compound, source, heat of adsorption [kJ/mol]
"Co (zero coverage, for H2)", experimental, 105
"Mn (polycrystal, low coverage, for CO2, 298 K)", experimental, 260
"Fe (polycrystal, zero coverage limit, for O2, 298 K)", experimental, 570
"SiO2 (second-law, tracer amounts, for MoCl5)", experimental, 57
"Ta (polycrystal, zero coverage limit, for C2H4, 298 K)", experimental, 580
"SiO2 (powder, silicalite-1 (MFI), for O2, 300 K)", experimental, 16.3
"Pt ((110) face, isosteric, CO coverage 0.2 to 0.5, for CO)", experimental, 160
"Ag ((111) face, molecular physisorption, for H2)", experimental, 2.6
"Ni ((100) face, initial heat, dissociative adsorption, for NO)", experimental, 400
"W (chemisorption, for O2)", experimental, 809
"NaBr ((100) face, for Kr)", experimental, 10.5
"Pt (film, polycrystalline film, for H2)", experimental, 87.8
"CsCl (second-law, tracer amounts, for NbCl5)", experimental, 86
"Nb (standard enthalpy, third-law analysis assuming mobile adsorption, for Cm, 1899 K)", experimental, 454
Mo (for O2), experimental, 720
"Ir ((100) face, fcc, initial (maximum) heat, for Xe, 118 K)", experimental, 31.5